Experimental results

[measured] Cs2Hg6S7 (tetragonal, 215 K): unit cell = a = 14.063 Å, c = 4.189 Å
[measured] Pt2Te3 (Pt2Te3 type, monoclinic): unit cell = a = 6.933 Å, b = 4.002 Å, c = 17.119 Å